- Pb0.86La0.14(Zr0.3Ti0.7)0.965O3 (ceramic, effective r_c = (n3/n1)^3 r33 - r13, unclamped, poled): Pockels coefficient (experimental) 112 pm/V
- ZnO (at 630 nm, hexagonal, 6mm, r13, clamped, magnitude; sign opposite to r33): Pockels coefficient (experimental) 1.4 pm/V
- ZnS (at 633 nm, hexagonal, r13, high frequency (clamped)): Pockels coefficient (experimental) 0.9 pm/V
- SiO2 (α-quartz, r11): Pockels coefficient (experimental) 0.47 pm/V
- BaTiO3 (at 546 nm, effective rc = r33-(n1/n3)^3 r13, unclamped): Pockels coefficient (experimental) 108 pm/V
- Ba2NaNb5O15 (at 633 nm, r51, low frequency (60 Hz)): Pockels coefficient (experimental) 90 pm/V
- LiNbO3 (at 633 nm, r22 (r222), unclamped, 1.7 mol% In-doped congruent, 298 K): Pockels coefficient (experimental) 4.8 pm/V
- BaTiO3 (at 632 nm, r13): Pockels coefficient (experimental) 8 pm/V
- Pb0.92La0.08(Zr0.65Ti0.35)0.98O3 (film, r13, (100)-oriented film on SrTiO3): Pockels coefficient (experimental) 27 pm/V
- LiNbO3 (r22, unclamped, 546-633 nm): Pockels coefficient (experimental) 7 pm/V
- LiTaO3 (linear coefficient): Pockels coefficient (experimental) 22 pm/V
- LiTaO3 (R3c, r33): Pockels coefficient (experimental) 30.4 pm/V
- LiNbO3 (at 632.8 nm, 3m, r51, clamped, congruent Li/Nb=0.972): Pockels coefficient (experimental) 18.1 pm/V
- Sn2P2S6 (at 632.8 nm, r111 (r11), unclamped, 298 K): Pockels coefficient (experimental) 174 pm/V
- CdS (at 1150 nm, r51, unclamped): Pockels coefficient (experimental) 2 pm/V
- GaAs (r41, unclamped): Pockels coefficient (experimental) -1.5 pm/V